AlLa3 is metallic, so its band gap is 0 eV.

The band gap of LiAl is 0 eV, as it is metallic.